{"formula": "Bi2S3", "source": "lab-measured", "band gap [eV]": 1.5}
{"formula": "SnSe2", "source": "lab-measured", "band gap [eV]": 1.0}
{"formula": "GaP (zincblende, indirect, optical measurement, 295 K)", "source": "lab-measured", "band gap [eV]": 2.3}